Experimental results

[lab-measured] TiO2 (P42/mnm, rutile, bulk): band gap = 3.1 eV
[lab-measured] GaN (wurtzite, direct, 298 K): band gap = 3.39 eV
[lab-measured] SrTiO3 (indirect, photoelectrolysis quantum efficiency): band gap = 3.2 eV
[lab-measured] AlAs (indirect, 300 K): band gap = 2.15 eV
[lab-measured] ZnO (film, critical-point energy from lineshape fit, sputtered undoped layer in solar cell stack, electroreflectance, 298 K): band gap = 3.25 eV
[lab-measured] ZnSb (Pbca, 3e+17 carriers per cm³, indirect, p-type, approximate, optical absorption edge, 298 K): band gap = 0.48 eV
[lab-measured] KSmGeSe4 (monoclinic): band gap = 2.2 eV
[lab-measured] ZnTe (direct, 0 K): band gap = 2.38 eV
[lab-measured] ZnIn2S4 (layered, E perpendicular to c, reflectivity, 77 K): band gap = 2.96 eV
[lab-measured] ZnIn2Te4: band gap = 1.4 eV
[lab-measured] Sr2Sb2O7 (powder): band gap = 4.0 eV
[lab-measured] GaAs (direct): band gap = 1.47 eV